{"formula": "Ag10Si3S11 (triclinic, experimental)", "source": "measured", "density [g/cm³]": 5.16}
{"formula": "TeO3 (288 to 298 K)", "source": "measured", "density [g/cm³]": 5.08}
{"formula": "U6Ni", "source": "measured", "density [g/cm³]": 17.6}
{"formula": "AgI (cubic)", "source": "measured", "density [g/cm³]": 5.67}
{"formula": "ZrS2 (hexagonal)", "source": "measured", "density [g/cm³]": 3.87}
{"formula": "SeCl4 (C2/c, β)", "source": "measured", "density [g/cm³]": 2.7}
{"formula": "K2Cu(SO4)2(H2O)6 (P21/c, cyanochroite)", "source": "measured", "density [g/cm³]": 2.234}
{"formula": "HIO3 (P212121)", "source": "measured", "density [g/cm³]": 4.65}